Measured properties

Task: give the experimental result for ThO2 (Fm-3m, fluorite, 1473 K).
Answer: thermal conductivity 2.5 W/(m K)

Task: give the experimental result for Al2O3 (1073 K).
Answer: thermal conductivity 7.2 W/(m K)

Q: What thermal conductivity has been measured for Mn (cubic, 300 K)?
A: 7.8 W/(m K).

Q: What thermal conductivity has been measured for SiC (ceramic, pressed and sintered, 300 K)?
A: 31 W/(m K).

Q: What thermal conductivity has been measured for Si3N4 (ceramic, dense)?
A: 30 W/(m K).

Q: What thermal conductivity has been measured for Al2O3 (ceramic, α, 99.5% pure, about 0% porosity, 17 um grains)?
A: 35.6 W/(m K).

Task: give the experimental result for Al2O3 (substrate).
Answer: thermal conductivity 33 W/(m K)

Q: What thermal conductivity has been measured for Al2O3 (ceramic, 99.9% pure, 293 K)?
A: 31 W/(m K).

Task: give the experimental result for Al2O3 (sapphire).
Answer: thermal conductivity 27.21 W/(m K)

Task: give the experimental result for Al2O3 (ceramic, sintered, 99.5-99.8% pure, 3.82-3.90 g/cm3, 293 K).
Answer: thermal conductivity 30 W/(m K)

Task: give the experimental result for Ba8Ga16Sn30 (clathrate-VIII, 150 K).
Answer: thermal conductivity 1.1 W/(m K)

Q: What thermal conductivity has been measured for Fe (Im-3m, α (bcc), 293 K)?
A: 80.3 W/(m K).

Task: give the experimental result for Cu (high purity, 77 K).
Answer: thermal conductivity 570 W/(m K)

Q: What thermal conductivity has been measured for Sn (polycrystal, 99.98 wt% Sn, chill-cast)?
A: 66.8 W/(m K).

Q: What thermal conductivity has been measured for CsI (CsCl type)?
A: 1.13 W/(m K).

Task: give the experimental result for AlN (ceramic, 5% Y2O3 sintering aid, sintered 5 GPa 1600 C).
Answer: thermal conductivity 89.6 W/(m K)

Task: give the experimental result for As2S3 (amorphous, 283 K).
Answer: thermal conductivity 0.16 W/(m K)

Task: give the experimental result for Ni0.3Zn0.7Fe2O4 (100 K).
Answer: thermal conductivity 2.7 W/(m K)

Q: What thermal conductivity has been measured for SiC (ceramic, hot pressed, 298 K)?
A: 80 W/(m K).

Q: What thermal conductivity has been measured for Ru (polycrystal, 100 K)?
A: 150 W/(m K).

Q: What thermal conductivity has been measured for Hf (hcp, commercially pure, 0.2-3% Zr, 1273 K)?
A: 20.9 W/(m K).

Q: What thermal conductivity has been measured for LaF3 (78 K)?
A: 7.8 W/(m K).

Task: give the experimental result for MgAl2O4 (ceramic, spinel, 298 K).
Answer: thermal conductivity 19 W/(m K)

Task: give the experimental result for Ti (commercial purity, 273 K).
Answer: thermal conductivity 20 W/(m K)

Task: give the experimental result for B4C (polycrystal, pyrolytic, annealed at 1000 C, parallel to deposition surface).
Answer: thermal conductivity 18 W/(m K)

Task: give the experimental result for V (total, at twice the Debye temperature).
Answer: thermal conductivity 40 W/(m K)

Q: What thermal conductivity has been measured for Zn0.5Mg0.5Ga2O4 (spinel, 298 K)?
A: 10.34 W/(m K).

Q: What thermal conductivity has been measured for P (black phosphorus, along third principal lattice direction, axis not named, 298 K)?
A: 83.4 W/(m K).

Q: What thermal conductivity has been measured for H2O (ice, solid phase)?
A: 2.2 W/(m K).

Task: give the experimental result for P (film, black phosphorus, multilayer flake, in-plane, along zigzag).
Answer: thermal conductivity 40 W/(m K)

Task: give the experimental result for Mg (P63/mmc, hcp).
Answer: thermal conductivity 146 W/(m K)

Q: What thermal conductivity has been measured for Ni (273 to 373 K)?
A: 88.5 W/(m K).